formula	hyperfine field (measured) [kOe]
NaFeF4 (powder, for Fe, 4.2 K)	562